Measured properties

## Bi2Sr1.6La0.4CuO6.1
Measured results
superconducting temperature: 35.5 K

## BaPt2Sb2 (polycrystal, monoclinic variant of CaBe2Ge2 type)
Measured results
superconducting temperature: 1.8 K

## Al2CMo3
Measured results
superconducting temperature: 10.2 K

## Ba0.7K0.3BiO3
Measured results
superconducting temperature: 27 K

## FeSe (monolayer, single layer on SrTiO3, zero resistance)
Measured results
superconducting temperature: 23.5 K

## Li2Pd3B (P4332, filled β-Mn type)
Measured results
superconducting temperature: 7.6 K

## YC2 (I4/mmm, CaC2 type, approximate, earlier report)
Measured results
superconducting temperature: 3.88 K

## YBa2Cu4O8 (Y-124, optimum value)
Measured results
superconducting temperature: 80 K

## FeTe0.60Se0.40
Measured results
superconducting temperature: 14.5 K

## Zr0.2Nb0.8 (approximate, maximum of the Zr-Nb system)
Measured results
superconducting temperature: 11 K

## FeSe0.8Te0.2 (film, highest value reached in thin films)
Measured results
superconducting temperature: 23 K

## In3Mo15Se19
Measured results
superconducting temperature: 4.3 K

## Mo3Ir
Measured results
superconducting temperature: 8.1 K

## CeCo1.67Rh0.33 (Fd-3m, C15)
Measured results
superconducting temperature: 0.47 K

## BaFe1.9Ni0.1As2
Measured results
superconducting temperature: 20.3 K

## La1.8Ba0.2CuO4 (approximate value)
Measured results
superconducting temperature: 35 K